{"formula": "GeO2 (amorphous, at 9174 nm, vitreous)", "source": "experimental", "refractive index": 0.99}
{"formula": "(NH4)2SO4 (at 500 nm)", "source": "experimental", "refractive index": 1.5}
{"formula": "Eu2O3 (film, at 700 nm, deposited at 350 C)", "source": "experimental", "refractive index": 1.9}
{"formula": "KAlSiO4 (at 589 nm, kaliophilite, hexagonal, greatest principal value)", "source": "experimental", "refractive index": 1.5}
{"formula": "Al2O3 (at 589 nm, sapphire, in the basal plane)", "source": "experimental", "refractive index": 1.8}
{"formula": "CsI (at 10600 nm)", "source": "experimental", "refractive index": 1.7}
{"formula": "WSe2 (2H, at the A1 exciton peak, in the basal plane, 298 K)", "source": "experimental", "refractive index": 5}
{"formula": "LiNbO3 (at 300000 nm, along c)", "source": "experimental", "refractive index": 5.5}
{"formula": "NaGaOCO3(H2O) (at 589 nm, least principal value)", "source": "experimental", "refractive index": 1.5}
{"formula": "CeO2 (film, approximate value, antireflection coating)", "source": "experimental", "refractive index": 2.4}
{"formula": "Rb2Mg(SO4)2(H2O)6 (at 486.1 nm, monoclinic Tutton's salt, middle principal value)", "source": "experimental", "refractive index": 1.5}
{"formula": "KSCN (Pbcm, at 589 nm, F5_9, orthorhombic, least principal value)", "source": "experimental", "refractive index": 1.5}
{"formula": "CuCN (at 589 nm, least principal value)", "source": "experimental", "refractive index": 1.7}
{"formula": "MgSiO3 (enstatite, approximate average index)", "source": "experimental", "refractive index": 1.6}
{"formula": "MnAl2(SO4)4(H2O)22 (at 589 nm, apjohnite, single listed index)", "source": "experimental", "refractive index": 1.5}
{"formula": "Se (at 10600 nm, trigonal, class 32, along c)", "source": "experimental", "refractive index": 3.4}